- CrSb (P63/mmc, NiAs type, 298 K): unit cell (lab-measured) a = 4.127 Å, c = 5.451 Å
- Li2CO3 (monoclinic): unit cell (lab-measured) a = 8.359 Å, b = 4.977 Å, c = 6.194 Å
- PbNd3C (Pm-3m, cubic antiperovskite): unit cell (lab-measured) a = 5.05 Å
- Ni0.4Co1.6SiO4 (powder, olivine): unit cell (lab-measured) a = 4.769 Å, b = 10.27 Å, c = 5.989 Å
- CaCuAlSi2O6(OH)3 (papagoite): unit cell (lab-measured) a = 12.94 Å, b = 11.52 Å, c = 4.68 Å
- Cu3Se2 (umangite): unit cell (lab-measured) a = 6.4 Å, c = 4.28 Å
- PuC0.74 (Fm-3m, B1): unit cell (lab-measured) a = 4.953 Å
- BaZrO3 (perovskite): unit cell (lab-measured) a = 4.18 Å
- ZrCl (R-3m, ZrCl type): unit cell (lab-measured) a = 3.41 Å, c = 26.66 Å
- Gd0.556Mg0.67Al10.33O17 (β''-Al2O3): unit cell (lab-measured) a = 5.612 Å, c = 33.134 Å
- PuF3 (P-3c1, LaF3 type): unit cell (lab-measured) a = 7.093 Å, c = 7.254 Å
- LaSrCuO4 (I4/mmm, powder, K2NiF4 type, nominal Sr content, oxygen content not fixed): unit cell (lab-measured) a = 3.763 Å, c = 13.064 Å
- (NH4)2In2Ge2Se8 (monoclinic): unit cell (lab-measured) a = 7.642 Å, b = 12.47 Å, c = 18.222 Å
- KAg5S3 (P-62c): unit cell (lab-measured) a = 13.2 Å, c = 7.9 Å
- LiAlO2 (γ-NaAlO2 type): unit cell (lab-measured) a = 5.181 Å, c = 6.309 Å
- LiNiO2 (R-3m, α-NaFeO2 type): unit cell (lab-measured) a = 2.886 Å, c = 14.214 Å
- Sc1.584Mn0.416O3 (cubic, solid solution, 20.8 mol% Mn2O3): unit cell (lab-measured) a = 9.78 Å
- Mg (P63/mmc, film, hcp, thin film on platinum, volume about 6% above bulk): unit cell (lab-measured) a = 3.26 Å, c = 5.36 Å
- Ca5(PO4)3Cl (apatite, pseudohexagonal cell): unit cell (lab-measured) a = 9.628 Å, c = 6.764 Å
- F2 (Pm-3n, β, cubic, disordered, stable 45.55-53.54 K): unit cell (lab-measured) a = 6.67 Å
- Bi2Sr1.5Ca1.5Cu2O8.22 (orthorhombic): unit cell (lab-measured) b = 5.4 Å
- Ca3Ru2O7 (orthorhombic, 298 K): unit cell (lab-measured) a = 5.372 Å, b = 5.53 Å, c = 19.572 Å
- Zr0.8Mn2.2 (P63/mmc, C14, baked): unit cell (lab-measured) c = 8.208 Å
- Mg1.89Fe0.11SiO4 (forsterite, 293 K): unit cell (lab-measured) a = 10.203 Å, b = 5.978 Å, c = 4.754 Å
- CdS (F-43m, film, cubic (zincblende), chemical bath deposited on ITO, annealed in H2+N2 at 250 C): unit cell (lab-measured) a = 5.79 Å
- Ca2.2Na0.7K0.3Al5.5Si18.6O48(H2O)14.5 (epistilbite, natural mineral, Elba): unit cell (lab-measured) a = 9.088 Å, b = 17.741 Å, c = 10.225 Å
- Li2WO4 (R-3, phenakite type): unit cell (lab-measured) a = 14.361 Å, c = 9.602 Å
- Cr4B (orthorhombic): unit cell (lab-measured) a = 4.26 Å, b = 7.38 Å, c = 14.71 Å
- NaAlZr(PO4)2(OH)2(H2O) (wycheproofite, triclinic): unit cell (lab-measured) a = 5.263 Å, b = 9.251 Å, c = 9.48 Å
- CuS (hP12): unit cell (lab-measured) a = 3.794 Å, c = 16.332 Å
- NiAsS (gersdorffite): unit cell (lab-measured) a = 5.68 Å
- Cs2KSmCl6 (Fm-3m, elpasolite (cubic K2NaAlF6 type)): unit cell (lab-measured) a = 11.213 Å